BeO (P63mc, ceramic, wurtzite) by measurement -> Young's modulus 350 GPa
B4C (ceramic, hot pressed) by measurement -> Young's modulus 460 GPa
SiO2 (quartz, isotropic average) by measurement -> Young's modulus 95.6 GPa
C (film, diamond, nanocrystalline CVD film) by measurement -> Young's modulus 1120 GPa
U by measurement -> Young's modulus 200 GPa
SiC (powder, reinforcement particulate) by measurement -> Young's modulus 450 GPa
KI (polycrystal, 298 K) by measurement -> Young's modulus 15 GPa
H2O (P63/mmc, polycrystal, ice Ih) by measurement -> Young's modulus 9.1 GPa
Al2O3 (ceramic, typical structural ceramic, 298 K) by measurement -> Young's modulus 380 GPa
SiO2 (amorphous, fused silica, 298 K) by measurement -> Young's modulus 73.1 GPa
Nb by measurement -> Young's modulus 106 GPa
Rb (Im-3m, bcc, annealed, 300 K) by measurement -> Young's modulus 2.35 GPa
GaAs (F-43m, zincblende, along [100]) by measurement -> Young's modulus 86 GPa
Ni by measurement -> Young's modulus 213.7 GPa
Pd by measurement -> Young's modulus 125.8 GPa
Pt (annealed, commercial purity) by measurement -> Young's modulus 171 GPa